composition, source, bond length [Å]
"ScBi (Fm-3m, NaCl type, for Sc-Bi)", measured, 2.97
"Na2O (antifluorite, for Na-O)", measured, 2.408
"Gd2SiO5 (RE Oxy A type, mean over 9-coordinated Gd site, for Gd-O)", measured, 2.49
"H3PO4 (P21/c, monoclinic, to O(IV), for P-O, 298 K)", measured, 1.568
"RbFeF4 (β, 8 equal neighbours, for Rb-F)", measured, 2.97
"MgSiO3 (R-3, ilmenite, mean of six, for Mg-O)", measured, 2.076
"Pr (hexagonal, to closest atom out of basal plane, for Pr-Pr)", measured, 3.64
"KAl2(AlSi3O10)(OH)2 (muscovite, average over octahedral Al site, for Al-O)", measured, 1.95
"Zn2Fe(PO4)2(H2O)4 (phosphophyllite, mean over PO4 tetrahedra, for P-O)", measured, 1.534
"AgCuSe (orthorhombic, for Ag-Ag)", measured, 2.96
PbClI (for Pb-Cl), measured, 3.03
"LiBO2 (I-42d, chalcopyrite, for B-O)", measured, 1.48
"KIrBr5NO(H2O) (Pnma, cis to NO, for Ir-Br)", measured, 2.48
"U (orthorhombic, for U-U, 298 K)", measured, 2.75
"Na2Se (antifluorite, for Na-Se)", measured, 2.95
"Au3LiNa2 (P63/mmc, ordered MgZn2 type, for Au-Na)", measured, 3.18
"LaOBr (P4/nmm, PbFCl type, four halogens in same layer, for La-Br)", measured, 3.28
"Co2Ge4Tb3 (C2/m, for Tb-Co)", measured, 2.913
"CaCuP2O7 (P21/c, for Ca-O)", measured, 2.399
"TiO2 (P42/mnm, rutile, four bonds to shared edges, for Ti-O)", measured, 1.946
"Ce(Fe0.90Al0.10)13 (amorphous, for Ce-Fe)", measured, 3.06
"AmTe (Fm-3m, NaCl type (B1), for Am-Te)", measured, 3.088
"Li2Pd3B (P4332, for Pd-B)", measured, 2.13
"Pu6Co (I4/mcm, U6Mn type, for Pu-Pu)", measured, 2.73